Experimental results

- Ag2In2GeSe6 (150 K): optical gap (measured) 1.61 eV
- In2O3 (film, direct allowed, 120 nm thick, annealed at 400 C, Tauc plot): optical gap (measured) 3.65 eV